The gap of LuNiBC is 0 eV, as it is metallic.

Magnesium nickel hydride has a 1.68 eV gap.